Experiment gives GaN (P63mc, wurtzite, in the basal plane, 300 K) a static permittivity of 8.9.
Experiment gives CaCO3 (calcite, at 10 kHz, along c, 293 K) a static permittivity of 8.